Reported measurements

According to lab measurements, Re2O7 has a heat of fusion of 64.1 kJ/mol.

According to lab measurements, TlBr has a heat of fusion of 16.3 kJ/mol.

According to lab measurements, K2O has a heat of fusion of 32.7 kJ/mol.

According to lab measurements, Na2CO3 has a heat of fusion of 29.67 kJ/mol.